Reported measurements

formula & method & Vickers hardness [kgf/mm²] \\
\hline
PbZr0.52Ti0.48O3 (film, nanocrystalline, aerosol-deposited at room temperature, unannealed) & experiment & 530 \\
WC (hexagonal, microhardness, 50 g load) & experiment & 2400 \\
Au (soft state, approximate) & experiment & 20 \\
Au (film, electrodeposited, 10 g load) & experiment & 65 \\
Mo0.952Hf0.048 (300 K) & experiment & 318 \\
Fe75Al25 (Fm-3m, D03, annealed 48 h at 475 C) & experiment & 308 \\
Pd0.65Ag0.28Au0.05Ru0.02 (before hydrogen cycling) & experiment & 90 \\
YbB6 & experiment & 1538 \\
TaB & experiment & 3130 \\
U (P42/mnm, β, 950 K) & experiment & 30 \\
Rh & experiment & 122 \\
ZrN (film, 100 gf load, indent measured optically, 11 um reactively sputtered coating) & experiment & 3342 \\